Reported measurements

Task: give the experimental result for LiCu2Ge.
Answer: unit cell a = 5.892 Å

Task: give the experimental result for CuS2 (Pa-3, pyrite, synthesized under high pressure).
Answer: unit cell a = 5.79 Å

Task: give the experimental result for Sb2Se3 (antimonselite).
Answer: unit cell a = 11.593 Å, b = 11.747 Å

Q: What unit cell has been measured for Ca5Si6O17(H2O)5 (tobermorite)?
A: a = 11.3 Å, b = 7.33 Å, c = 22.6 Å.

Task: give the experimental result for Cu3Sn (ε, orthorhombically deformed A3, approximate composition).
Answer: unit cell a = 5.51 Å, c = 4.32 Å

Task: give the experimental result for CsLa(SO4)2 (monoclinic, P21/n setting).
Answer: unit cell a = 7.929 Å, b = 5.483 Å, c = 17.153 Å

Q: What unit cell has been measured for CuIn0.61Ga0.39Se2 (I-42d, chalcopyrite)?
A: a = 5.7 Å, c = 11.35 Å.

Task: give the experimental result for Zn0.98V0.02O (P63mc, powder, wurtzite, 298 K).
Answer: unit cell a = 3.249 Å, c = 5.204 Å